Experimental results

Task: give the experimental result for TiO2 (Pbca, brookite, calculated from X-ray cell, 298 K).
Answer: density 4.133 g/cm³

Q: What density has been measured for Nd?
A: 7.003 g/cm³.

Task: give the experimental result for Mg3.6Al0.8Si3.6O12 (majorite).
Answer: density 3.55 g/cm³

Task: give the experimental result for Ir (from specific gravity).
Answer: density 22.4 g/cm³

Q: What density has been measured for Mn2F5 (powder, directly measured, not X-ray)?
A: 3.86 g/cm³.

Q: What density has been measured for Ca(ReO4)2?
A: 4.94 g/cm³.

Q: What density has been measured for Ca3Cr2(SiO4)3 (Ia-3d, uvarovite garnet, natural mineral)?
A: 3.77 g/cm³.

Task: give the experimental result for ZnIn2Te4 (defect chalcopyrite).
Answer: density 5.83 g/cm³

Task: give the experimental result for K2ZrSi2O7 (C2/m, khibinskite, natural mineral, calculated from X-ray cell).
Answer: density 3.33 g/cm³

Q: What density has been measured for Mg2SiO4 (Pnma, forsterite, specific gravity)?
A: 3.2 g/cm³.

Task: give the experimental result for XeF6 (phase III, monoclinic).
Answer: density 3.82 g/cm³

Q: What density has been measured for MgTh(NO3)6(H2O)8 (P21/c)?
A: 2.41 g/cm³.

Q: What density has been measured for CuFe2O4 (tetragonal)?
A: 5.35 g/cm³.

Q: What density has been measured for NiS (hexagonal)?
A: 5.5 g/cm³.

Task: give the experimental result for Bi (polycrystal, vacuum-distilled, 293 K).
Answer: density 9.78 g/cm³

Task: give the experimental result for AmH3 (P-3c1, trigonal).
Answer: density 9.76 g/cm³